La (293 K) | experimental | heat capacity 28.1 J/(mol K)
Cr (mean over range, 273 to 373 K) | experimental | heat capacity 23.4 J/(mol K)
Fe2O3 (298 K) | experimental | heat capacity 103.7 J/(mol K)
Tb (mean over 0-100 C, 273 to 373 K) | experimental | heat capacity 27.3 J/(mol K)